Measured properties

According to lab measurements, Ge ((111) face, near liquid nitrogen temperature) has a surface energy of 1.06 J/m².
In the laboratory, MgO (Fm-3m, (001) face, rock-salt) shows a surface energy of 1.04 J/m².
In the laboratory, BaF2 ((111) face) shows a surface energy of 0.28 J/m².
According to lab measurements, NaCl (fracture surface energy by cleavage, in liquid N2, 77 K) has a surface energy of 0.3 J/m².
According to lab measurements, Ge ((111) face, fracture energy) has a surface energy of 1.1 J/m².
According to lab measurements, KCl ((100) face, fracture energy for (100) cleavage, approximate) has a surface energy of 0.11 J/m².
In the laboratory, Ge ({111} implied) shows a surface energy of 1.06 J/m².
In the laboratory, Si ((111) face, in liquid nitrogen, 77 K) shows a surface energy of 1.2 J/m².
In the laboratory, CaCO3 ((1010) face, in vacuo or inert atmosphere, 298 K) shows a surface energy of 0.23 J/m².
In the laboratory, CaF2 ((111) face, fluorite) shows a surface energy of 0.45 J/m².
In the laboratory, NaCl (solid-vapour) shows a surface energy of 0.3 J/m².
In the laboratory, NaCl ((100) face, in vacuum, 77 K) shows a surface energy of 0.283 J/m².
In the laboratory, CaF2 (fracture surface energy by cleavage, in liquid N2, 77 K) shows a surface energy of 0.5 J/m².
According to lab measurements, Si ((100) face) has a surface energy of 1.36 J/m².
In the laboratory, Si (in liquid nitrogen, 77 K) shows a surface energy of 1.8 J/m².
According to lab measurements, Ge ((111) face, specific surface energy of cleavage plane, near liquid nitrogen temperature) has a surface energy of 1.06 J/m².